## FeSi2 (β)
Experimental results
density: 4.929 g/cm³

## Mg3Al2(SiO4)3 (pyrope, mineral, from specific gravity)
Experimental results
density: 3.5 g/cm³

## Th6Si11 (α, tetragonal, theoretical (X-ray) density)
Experimental results
density: 7.89 g/cm³

## Lu (initial density of shock samples)
Experimental results
density: 9.74 g/cm³

## LiTaO3
Experimental results
density: 7.4564 g/cm³

## Nb2AsC (P63/mmc, theoretical density from lattice parameters)
Experimental results
density: 8.025 g/cm³

## Cu3(CO3)2(OH)2 (azurite, specific gravity of mineral)
Experimental results
density: 3.77 g/cm³

## KH2Al3(SiO4)3 (muscovite)
Experimental results
density: 2.85 g/cm³

## Bi (rhombohedral, solid at melting point, 544 K)
Experimental results
density: 9.74 g/cm³

## NaBr (cubic, 300 K)
Experimental results
density: 3.202 g/cm³

## NH4H2PO4
Experimental results
density: 1.804 g/cm³

## CdS (given as specific gravity, 293 K)
Experimental results
density: 4.82 g/cm³

## Ti (α, hcp, 293 K)
Experimental results
density: 4.506 g/cm³

## Fe0.109Co0.383Ni0.505Mn0.003
Experimental results
density: 8.74 g/cm³

## Ag7As0.86Sb0.14S6 (billingsleyite, natural mineral)
Experimental results
density: 5.92 g/cm³

## Pb2SO5 (lanarkite, given as specific gravity)
Experimental results
density: 6.92 g/cm³

## CaSO4 (anhydrite, specific gravity of mineral)
Experimental results
density: 2.9 g/cm³

## NH4Dy(SO4)2(H2O)4 (298 K)
Experimental results
density: 2.78 g/cm³

## MnCO3 (rhombohedral)
Experimental results
density: 3.7 g/cm³

## K4SnO4 (P-1)
Experimental results
density: 3.12 g/cm³

## CuUO2(OH)4 (vandenbrandeite)
Experimental results
density: 4.96 g/cm³

## CaWO4 (I41/a, scheelite, calculated from X-ray cell)
Experimental results
density: 6.12 g/cm³

## Cr (cubic)
Experimental results
density: 7.1 g/cm³

## MnO2 (Pnma, ramsdellite, from unit cell)
Experimental results
density: 4.874 g/cm³